Values from experiment

Ca2Mn(AsO4)2(H2O)2 (at 589 nm, brandtite, single value) by measurement -> refractive index 1.7